By experiment, one obtains for Ag (fcc, for Ag-Ag, 298 K) a bond length of 2.9 Å.

Measurements on AlCl3(H2O)6 (water O-H, H-bond O...Cl 3.030 A, for O-H) yield a bond length of 0.99 Å.

By experiment, one obtains for PdBr2 (for Pd-Br) a bond length of 2.46 Å.

By experiment, one obtains for Rb2Mo6Se6 (P63/m, Tl2Mo6Se6 type, shortest of the Mo-chalcogen distances, for Mo-Se) a bond length of 2.614 Å.